Values from experiment

When CuSO4(H2O)5 (chalcanthite, 298 K) is measured, the standard entropy is 73 cal/(mol K).